- Bi2Te3 (298 K): hole mobility (lab-measured) 400 cm²/(V s)
- SiC (P63mc, 4H, maximum value, 300 K): hole mobility (lab-measured) 120 cm²/(V s)
- Si (approximate, 300 K): hole mobility (lab-measured) 450 cm²/(V s)
- Cu2CoSn (film, 2.4e+23 carriers per cm³, Heusler, Hall, 298 K): hole mobility (lab-measured) 0.29 cm²/(V s)
- SnS (film, 1.5e+17 carriers per cm³, p-type, source temperature 600 C, Hall, 298 K): hole mobility (lab-measured) 75 cm²/(V s)
- In0.53Ga0.47As (pure material, phonon-limited, 300 K): hole mobility (lab-measured) 400 cm²/(V s)
- InAs (F-43m, zincblende, 300 K): hole mobility (lab-measured) 200 cm²/(V s)
- MoS2 (film, 3.1e+20 carriers per cm³, p-type, Nb-doped, CVD-grown, 298 K): hole mobility (lab-measured) 8.5 cm²/(V s)
- SnS (5e+18 carriers per cm³, along c, 300 K): hole mobility (lab-measured) 15 cm²/(V s)
- CdSb (298 K): hole mobility (lab-measured) 2000 cm²/(V s)
- GaAs (F-43m, zincblende, acceptor density about 1e15 cm-3, 300 K): hole mobility (lab-measured) 400 cm²/(V s)
- GaAs (F-43m, zincblende, high-purity, 300 K): hole mobility (lab-measured) 400 cm²/(V s)
- GaAs (impurity concentration 1e16 cm-3, 300 K): hole mobility (lab-measured) 320 cm²/(V s)
- ZnO (film, 4e+19 carriers per cm³, p-type, As-doped, vacuum arc on plastic): hole mobility (lab-measured) 2 cm²/(V s)
- Si (film, 5.7e+15 carriers per cm³, p-type, 1.5 um (100) heteroepitaxial film on sapphire, as deposited, Hall): hole mobility (lab-measured) 185 cm²/(V s)
- GaN (film, 8e+15 carriers per cm³, cubic, p-type, not intentionally doped, Hall, 298 K): hole mobility (lab-measured) 50 cm²/(V s)
- SiC (low doping, 298 K): hole mobility (lab-measured) 100 cm²/(V s)
- Sn (grey, 298 K): hole mobility (lab-measured) 2400 cm²/(V s)
- Se (hexagonal, 300 K): hole mobility (lab-measured) 17 cm²/(V s)
- BiCuSeO (P4/nmm, 1e+18 carriers per cm³, undoped, p-type, 298 K): hole mobility (lab-measured) 22 cm²/(V s)
- AgBr (Fm-3m, sodium chloride structure, bulk crystal, trap-limited drift mobility, drift, 298 K): hole mobility (lab-measured) 1.1 cm²/(V s)
- Se97.3Te2.7 (amorphous, trap-limited drift mobility, drift): hole mobility (lab-measured) 0.01 cm²/(V s)
- Tl9BiTe6 (I4/mcm, polycrystal, 5e+19 carriers per cm³, Hall, 300 K): hole mobility (lab-measured) 25 cm²/(V s)
- InP (F-43m, 1e+19 carriers per cm³, zincblende, 300 K): hole mobility (lab-measured) 28 cm²/(V s)
- Si (approximate, impurity concentration 1e16 cm-3, 300 K): hole mobility (lab-measured) 490 cm²/(V s)
- GaAs (nearly pure, intrinsic, 300 K): hole mobility (lab-measured) 480 cm²/(V s)
- In0.53Ga0.47As (film, undoped, approximate): hole mobility (lab-measured) 300 cm²/(V s)
- Si (Fd-3m, diamond, guide value, 300 K): hole mobility (lab-measured) 450 cm²/(V s)
- InP (1e+16 carriers per cm³, p-type, acceptor-doped, 300 K): hole mobility (lab-measured) 95 cm²/(V s)
- AlSb (boat grown, est. impurities 2e16 cm-3, 77 K): hole mobility (lab-measured) 3000 cm²/(V s)
- Bi0.96Pb0.04CuSe0.925Te0.075O (polycrystal, 1.6e+20 carriers per cm³, Hall, 300 K): hole mobility (lab-measured) 9.9 cm²/(V s)
- InP (pure material, approximate guide value, 300 K): hole mobility (lab-measured) 150 cm²/(V s)